CoFe2O4 (bulk value) by measurement -> magnetic anisotropy constant 0.2 MJ/m³
Yb2Co17 (uniaxial K1) by measurement -> magnetic anisotropy constant 1 MJ/m³
Mg0.25Fe2.75O4 (295 K) by measurement -> magnetic anisotropy constant -0.0077 MJ/m³
Fe0.3Ni0.7 (473 K) by measurement -> magnetic anisotropy constant 0.0002 MJ/m³
Fe3O4 (spinel, 300 K) by measurement -> magnetic anisotropy constant -0.013 MJ/m³
MnFe2O4 (bulk value, magnitude only) by measurement -> magnetic anisotropy constant 0.004 MJ/m³
Co0.0074Mg0.75Mn0.53Fe1.71O3.9674 (Fd-3m, spinel, K1, 293 K) by measurement -> magnetic anisotropy constant -0.004 MJ/m³
Li0.5Fe2.5O4 (spinel, 293 K) by measurement -> magnetic anisotropy constant -0.0083 MJ/m³
Mn0.15Zn0.19Fe2.66O4 (200 K) by measurement -> magnetic anisotropy constant -0.022 MJ/m³
Ca3Fe3.1V1.5Sc0.4O12 (garnet, 293 K) by measurement -> magnetic anisotropy constant -1.2e-05 MJ/m³
Zn0.48Fe2.52O4 (K1, 290 K) by measurement -> magnetic anisotropy constant -0.0012 MJ/m³
Co0.2Ni0.8 (K1; composition in %, 293 K) by measurement -> magnetic anisotropy constant -0.0004 MJ/m³
Co1.1Fe1.9O4 (Fd-3m, spinel, K1) by measurement -> magnetic anisotropy constant 0.18 MJ/m³
Fe0.2Co0.15Ni0.65 (K1, 671 K) by measurement -> magnetic anisotropy constant -0.00032 MJ/m³